By experiment, one obtains for Cs3MnCl5 a Néel temperature of 0.601 K.
By experiment, one obtains for DyBa2Cu3O6.4 (Dy moment ordering, non-superconducting sample, approximate value and oxygen content) a Néel temperature of 0.9 K.
By experiment, one obtains for MnCrF5 (C2/c) a Néel temperature of 6 K.
By experiment, one obtains for MnRh (approximate) a Néel temperature of 170 K.
By experiment, one obtains for Sm (dhcp) a Néel temperature of 27 K.
Measurements on CuFe0.5Ge0.5S2 (I-42m, briartite) yield a Néel temperature of 12.3 K.
Measurements on TmFeO3 (orthorhombic, Fe sublattice ordering, hydrothermal sample) yield a Néel temperature of 632 K.
By experiment, one obtains for CuF2 (P21/c) a Néel temperature of 69 K.
By experiment, one obtains for EuTiO3 (G-type antiferromagnetic) a Néel temperature of 5.3 K.
Measurements on LaMn3V4O12 yield a Néel temperature of 44 K.
By experiment, one obtains for CsMnCl3(H2O)2 (Pcca) a Néel temperature of 4.89 K.
Measurements on CeFeAsO (Ce sublattice ordering, Fe orders much higher) yield a Néel temperature of 4.4 K.
Measurements on CoTiO3 (rhombohedral) yield a Néel temperature of 38 K.
By experiment, one obtains for Sr2CoOsO6 (double perovskite, lower transition, Co spins fully order) a Néel temperature of 70 K.
By experiment, one obtains for SmFeAsO (polycrystal, Fe sublattice, approximate onset of hyperfine splitting) a Néel temperature of 140 K.
Measurements on ErPd2Si2 yield a Néel temperature of 4 K.
By experiment, one obtains for CrSBr (Pmmn, zero field) a Néel temperature of 132 K.
By experiment, one obtains for Fe2O3 (α, rhombohedral) a Néel temperature of 948 K.
Measurements on UCu5 yield a Néel temperature of 16 K.
Measurements on CeAl2 (Fd-3m, cubic Laves phase, incommensurate sine-wave modulated order) yield a Néel temperature of 3.8 K.
By experiment, one obtains for La2CuO4 (polycrystal, oxygen-deficient La2CuO4-δ, δ unspecified; heated in air or 1 atm oxygen; onset of static internal field) a Néel temperature of 250 K.
Measurements on HoCo2Si2 (powder, tetragonal) yield a Néel temperature of 13 K.
Measurements on NdRh4B4 (P42/nmc, CeCo4B4 type, upper of two magnetic transitions) yield a Néel temperature of 1.31 K.
By experiment, one obtains for NdBaMn2O6 (A-site ordered double perovskite) a Néel temperature of 235 K.